Reported measurements

compound & method & thermal conductivity [W/(m K)] \\
\hline
Si (Fd-3m, diamond cubic, 298 K) & experiment & 149 \\